By experiment, one obtains for Mg3Al2(SiO4)3 (garnet, 1073 K) a volume thermal expansion coefficient of 30 10⁻⁶/K.
Measurements on KBr (295 K) yield a volume thermal expansion coefficient of 116 10⁻⁶/K.
Measurements on Cu (160 K) yield a volume thermal expansion coefficient of 42 10⁻⁶/K.
By experiment, one obtains for Mg2SiO4 (Fd-3m, spinel, in vacuum, from Grüneisen-theory fit to measured V/V0, 689 K) a volume thermal expansion coefficient of 24 10⁻⁶/K.
By experiment, one obtains for TiO2 (rutile, 293 to 673 K) a volume thermal expansion coefficient of 26 10⁻⁶/K.
Measurements on LiI (195 to 273 K) yield a volume thermal expansion coefficient of 167 10⁻⁶/K.
By experiment, one obtains for In2O3 (cubic, 298 to 1273 K) a volume thermal expansion coefficient of 26 10⁻⁶/K.
By experiment, one obtains for PbWO4 (I41/a, PbWO4-I, scheelite type, 300 to 450 K) a volume thermal expansion coefficient of 52 10⁻⁶/K.